Laboratory data

compound & method & Vickers hardness [kgf/mm²] \\
\hline
Cu2O (cuprite, natural mineral, mean of reported values) & experiment & 204 \\
SiC (HV1, typical mean value) & experiment & 3500 \\
AlN (ceramic, typical sintered body) & experiment & 1100 \\
Pt0.929Cr0.071 (2 wt% solute, solution-treated and water-quenched) & experiment & 113 \\
CoAsS (cobaltite) & experiment & 1200 \\
Cu (soft condition) & experiment & 50 \\
Cr (film, evaporated at 600 nm/min, substrate 50 C) & experiment & 1250 \\
Pd & experiment & 50 \\
W2C & experiment & 2200 \\
Pb (soft lead, approximate) & experiment & 5 \\
RbBr (doped with 0.31 mol% Sr2+) & experiment & 12.4 \\
Nb0.928Rh0.072 (77 K) & experiment & 395 \\
KBr & experiment & 13 \\
MgSO4(H2O)7 (load 0.02 N, 10 s) & experiment & 66.8 \\
ThC (Fm-3m, rock salt) & experiment & 1000 \\
Ag (polycrystal, wrought, annealed) & experiment & 25 \\
Pt & experiment & 65 \\
Mo2B (I4/mcm, CuAl2 type) & experiment & 2500 \\
NiAs (P63/mmc, niccolite, natural mineral, mean of range 308-533) & experiment & 419 \\
Hf (polycrystal, iodide-process metal) & experiment & 206 \\
ZrN (microhardness) & experiment & 1600 \\
Fe5Co70Si15B10 (amorphous) & experiment & 900 \\
C (Fd-3m, diamond) & experiment & 8000 \\
FeS2 (Pa-3, pyrite) & experiment & 1500 \\